Sn (low-temperature limit, from T^3 specific heat, calorimetric) was studied experimentally, and its Debye temperature equals 200 K.

As measured, KCl (from elastic constants at 0 K, elastic) is found to have a Debye temperature of 233 K.

As measured, KCl (elastic) is found to have a Debye temperature of 237.1 K.

As measured, As2O5 (measured at about half the Debye temperature) is found to have a Debye temperature of 240 K.

As measured, NaCl (fit of Debye model to heat capacity, calorimetric) is found to have a Debye temperature of 281 K.

As measured, Ti2Rh (calorimetric) is found to have a Debye temperature of 478 K.

Hf (mostly from very low temperature heat capacity, calorimetric) was studied experimentally, and its Debye temperature equals 252 K.

As measured, KCl0.83Br0.17 (calorimetric) is found to have a Debye temperature of 218 K.

C (graphite, three-dimensional Debye fit at T near theta/2, poor description of layered crystal, calorimetric) was studied experimentally, and its Debye temperature equals 760 K.

Yb (calorimetric, 0.4 to 4 K) was studied experimentally, and its Debye temperature equals 118.1 K.

As measured, Pb (from room-temperature elastic moduli, elastic, 298 K) is found to have a Debye temperature of 96 K.

Au (high-temperature value from specific heat, calorimetric) was studied experimentally, and its Debye temperature equals 185 K.

MgAl2O4 (derived from measured elastic moduli at T, elastic, 700 K) was studied experimentally, and its Debye temperature equals 845 K.

Hf was studied experimentally, and its Debye temperature equals 252 K.

Ba8Zn7.7Ge38.3 (diffraction) was studied experimentally, and its Debye temperature equals 267 K.

As measured, Se (Debye fit near T = 0.3 theta, calorimetric) is found to have a Debye temperature of 150 K.